[lab-measured] Na0.93WO3 (Pm-3m, perovskite): unit cell = a = 3.85 Å